Laboratory data

compound & method & work function [eV] \\
\hline
Cr (A2) & experiment & 4.6 \\
Pb & experiment & 4 \\
Cu (sputter-cleaned surface) & experiment & 4.5 \\
Fe (polycrystal) & experiment & 4.3 \\
C (graphite, clean surface before potassium adsorption) & experiment & 4.7 \\
CaO (apparent, from Richardson plot) & experiment & 1.7 \\
Tl & experiment & 3.8 \\
Si ((113) face, clean reconstructed surface) & experiment & 4.8 \\